| formula | Young's modulus [GPa], lab-measured |
|---|---|
| MoS2 (suspended thin sheets, average) | 330 |